## Zn (sublimation enthalpy)
Measured results
cohesive energy: 131 kJ/mol

## Zn (P63/mmc, hcp, sublimation enthalpy at 298 K, 298 K)
Measured results
cohesive energy: 130.4 kJ/mol

## Sb (0 K)
Measured results
cohesive energy: 262 kJ/mol

## Ru (0 K)
Measured results
cohesive energy: 641 kJ/mol

## Al
Measured results
cohesive energy: 330 kJ/mol

## Ba (standard enthalpy of atomization, 298 K)
Measured results
cohesive energy: 180 kJ/mol

## BaCl2 (enthalpy of atomisation at 298 K, 298.15 K)
Measured results
cohesive energy: 1282 kJ/mol

## Lu (atomization enthalpy at 298 K, not 0 K, 298 K)
Measured results
cohesive energy: 427.6 kJ/mol